AlPO4(H2O)2 (variscite, orthorhombic, axis setting with b shortest) | lab-measured | unit cell a = 9.822 Å